[measured] BN (hexagonal): density = 2100 kg/m³
[measured] Fe0.923Si0.077 (4 wt% Si, 298 K): density = 7650 kg/m³
[measured] AgCrO2 (R-3m): density = 6850 kg/m³
[measured] SiO2 (β-tridymite, high-temperature form): density = 2240 kg/m³
[measured] YBa2Cu3O6.9 (ceramic, orthorhombic, theoretical density): density = 6340 kg/m³
[measured] Al (99.5% pure): density = 2710 kg/m³
[measured] Sr (α, fcc, 293 K): density = 2600 kg/m³
[measured] Ni0.78Fe0.22 (approximate composition, typical value): density = 8590 kg/m³
[measured] LaFe11.384Mn0.356Si1.26H1.52: density = 7100 kg/m³
[measured] Re (300 K): density = 21100 kg/m³
[measured] ZnS (Ag-activated scintillator): density = 4100 kg/m³
[measured] SiO2 (amorphous, fused silica, 300 K): density = 2220 kg/m³
[measured] Co0.4989Al0.4989 (Pm-3m, polycrystal, B2): density = 6000 kg/m³
[measured] S (approximate rounded value): density = 2000 kg/m³
[measured] SiO2 (α quartz): density = 2650 kg/m³
[measured] Ca4Al2SO10(H2O)12 (R-3, AFm (monosulphate)): density = 2010 kg/m³